Experimental results

## ZnO (film, c-axis-oriented sputtered film on Al2O3, effective constants)
Measured results
elastic constant C11: 157 GPa

## Ru (P63/mmc, hcp, 173 K)
Measured results
elastic constant C11: 569.9 GPa

## NaCl (rock-salt)
Measured results
elastic constant C11: 46.8 GPa

## ZnO
Measured results
elastic constant C11: 209.7 GPa